Experimental results

According to lab measurements, Ni (500 K) has a Seebeck coefficient of -26 μV/K. In the laboratory, Ba (older Pb reference scale, 300 K) shows a Seebeck coefficient of 12 μV/K.